Experimental results

formula	superconducting temperature (lab-measured) [K]
LuIr2 (Fd-3m, C15)	2.89
OsPZr (C22 (Fe2P type))	7.4
Cu2Mo6O2S6 (Mo6PbS8 type, hR15)	9
Ba0.67K0.33BiO3 (perovskite)	31
Pb0.8Sn0.2Mo6S8 (polycrystal, onset, hot isostatically pressed at 800 C and 14 MPa)	14.2
Ti (film, ion-beam sputtered with Xe, gas incorporated)	2.52
Mo (zero field)	0.95
CMo0.5Ta0.5 (Fm-3m, B1)	7.7
In	3.42
LaBiPt	0.9
Tl2Ba2CaCu2O8 (film, 2212, electron-beam precursor, on LaAlO3)	88
La1.9Sr0.1CuO4 (oxygen-deficient)	17
RuSr2Gd1.5Ce0.5Cu2O10 (ceramic, intragranular transition, as-prepared, oxygen-deficient (10-delta), zero field)	37
Nb0.9Rh1.1 (AuCd type)	3.07
HgBa2Ca3Cu4O10 (Hg1234)	123
Nb2B5 (hexagonal)	6.4
Tl2Ba2Ca2Cu3O10 (I4/mmm, Tl-2223, oxygen content 10-delta)	125
KOs2O6 (Fd-3m, pyrochlore)	9.6
Ba2CuO4 (film, 214, onset, epitaxial on SrTiO3)	70
YBa2Cu3O7 (film, zero resistance, on SrTiO3)	90
LaRu4P12 (filled skutterudite)	7
Ir3Y	3.5
IrSiTh (LaPtSi type)	6.5
Li0.9Mo6O17 (P21/m)	1.9
Nb (film, rf sputtered, 280 nm thick, resistivity ratio 2.81)	8.76
La1.7Tb0.1Sr0.2CuO4 (onset, oxygen content 4-y)	30
La (β)	6.2
Bi1.8Pb0.2Sr2CaCu2O8.100 (ceramic, orthorhombic, onset, sintered in N2)	83
Nb (film, PLD film on Pb substrate)	9.3
Bi (amorphous, film, approximate; vapour-quenched onto cryogenic substrate)	6
V3Au (Pm-3n, A-15, long-range order parameter 0.99)	3.2
Sn4As3 (defect NaCl structure)	1.2